In the laboratory, Sr0.50Ba0.50Nb2O6 (in the basal plane) shows a refractive index of 2.3123.
In the laboratory, KBr (infrared, near transmission peak) shows a refractive index of 1.54.
According to lab measurements, Mg4Al10Si2O23 (at 589 nm, middle principal value) has a refractive index of 1.719.
According to lab measurements, LiNbO3 (at 435.84 nm, grown from congruent melt, Li/Nb = 0.946, in the basal plane, 293 K) has a refractive index of 2.3928.
In the laboratory, Si3N4 (amorphous, film, at 633 nm) shows a refractive index of 2.039.
According to lab measurements, Au (film, at 650 nm, thin film deposited in vacuum) has a refractive index of 0.142.
According to lab measurements, ZnS (at 625 nm, α, along c, 298 K) has a refractive index of 2.358.
In the laboratory, Gd3Ga5O12 (at 808 nm, Nd-doped) shows a refractive index of 1.965.
According to lab measurements, SiO2 (amorphous, at 1470 nm, vitreous silica, type III silica, 299 K) has a refractive index of 1.445.
In the laboratory, NaTh2(PO4)3 (Cc, white light, least principal value, 297 K) shows a refractive index of 1.72.
According to lab measurements, Ca(UO2)2(AsO4)2(H2O)10 (I4/mmm, at 589 nm, uranospinite, anomalously biaxial, greatest principal value) has a refractive index of 1.587.
According to lab measurements, As2Se3 (amorphous, at 12000 nm) has a refractive index of 2.7626.
In the laboratory, Na4MgV10O28(H2O)24 (P-1, at 589 nm, huemulite, middle principal value) shows a refractive index of 1.734.
According to lab measurements, AgFe3(SO4)2(OH)6 (R3m, at 589 nm, argentojarosite, in the basal plane) has a refractive index of 1.882.
According to lab measurements, Mg(ClO4)2(H2O)6 (P6/mmm, white light, along c) has a refractive index of 1.458.
According to lab measurements, LiNbO3 (at 441.6 nm, congruently melting composition, slightly Li-deficient, along c, 297.65 K) has a refractive index of 2.2887.
In the laboratory, GaN (P63mc, wurtzite, near the band gap energy, 298 K) shows a refractive index of 2.5.
According to lab measurements, ZnSiF6(H2O)6 (at 656 nm, in the basal plane) has a refractive index of 1.3808.
In the laboratory, CaSiO3 (at 589 nm, parawollastonite (wollastonite-2M), greatest principal value) shows a refractive index of 1.632.
In the laboratory, K3Li2Nb5O15 (tetragonal, in the basal plane, 293 K) shows a refractive index of 2.208.
In the laboratory, LiB3O5 (at 1064 nm, least principal value) shows a refractive index of 1.56.
According to lab measurements, SrTiO3 has a refractive index of 2.49.
According to lab measurements, Ge2Sb2Te5 (film, at 405 nm, crystalline, 298 K) has a refractive index of 2.6.
In the laboratory, AlSb shows a refractive index of 3.188.